Laboratory data

| formula | refractive index, experimental |
|---|---|
| NaBr (at 589 nm, cubic, 298 K) | 1.641 |
| Sr0.75Ba0.25Nb2O6 (at 630 nm, uniaxial) | 2.3 |
| ZrSiO4 (I41/amd, zircon, average over directions, visible) | 1.95 |
| MgSiO3 (at 589 nm, enstatite, anisotropic crystal) | 1.65 |
| Sr2Be3O5 (orthorhombic, along c) | 1.724 |
| CaF2 (Fm-3m, at 1076 nm, fluorite) | 1.429 |
| SiC (at 632.8 nm, in the basal plane) | 2.6351 |
| (NH4)2SO4 (at 589 nm, orthorhombic, least principal value, 298 K) | 1.521 |
| C (Fd-3m, at 226 nm, diamond, near band-gap wavelength) | 2.74 |
| SiO2 (amorphous, at 694 nm, fused silica) | 1.455 |
| GaP (at 633 nm) | 3.31 |
| NH4Gd(SO4)2(H2O)4 (n_x of biaxial crystal, least principal value) | 1.54 |
| GaP (at 500 nm) | 3.5 |
| Zn2SiO4 (at 589 nm, willemite, greatest principal value) | 1.72 |
| SiO2 (at 589.3 nm, quartz (rock crystal), in the basal plane) | 1.544 |
| CdTe (at 5000 nm, 300 K) | 2.684 |